Experimental results

| formula | diffusion prefactor D0 [cm²/s], measured |
|---|---|
| Hf (chemical diffusion, for O, 773 to 1323 K) | 0.66 |
| Ta (true diffusion coefficient, free of surface effects, for H, 253 to 573 K) | 0.00044 |
| AgAu (50-50 alloy, tracer diffusion, for Au) | 0.12 |
| Fe0.84Cr0.16 (polycrystal, for Cr, 1073 to 1673 K) | 0.19 |
| Bi2Te3 (imperfect crystals, for Sb, along c, 533 to 773 K) | 0.00043 |
| Ni (polycrystal, for C, 773 to 1073 K) | 0.08 |
| W (for B, 1173 to 1573 K) | 1.37e-05 |
| Si0.6Ge0.4 (for P, 1073 to 1173 K) | 170 |
| Fe0.9848Mn0.0152 (polycrystal, for Nb, 1354 to 1474 K) | 0.66 |
| U (Im-3m, gamma, chemical diffusion, up to solubility limit, for Fe, 1063 to 1273 K) | 1.3 |
| Cu0.92Be0.08 (for Be, 1073 K) | 0.033 |
| Fe2O3 (ceramic, hematite, in air, for Fe, 1223 to 1323 K) | 1300000 |